Measured properties

Experiment gives Ho0.8Lu0.2B12 (at 100 Oe) a Néel temperature of 5.75 K.
Experiment gives Nd0.4Y0.6MnO3 (Pnma, polycrystal, orthorhombic perovskite) a Néel temperature of 49 K.